Laboratory data

By experiment, one obtains for FeS2 (Debye fit near T = 0.3 theta, calorimetric) a Debye temperature of 630 K.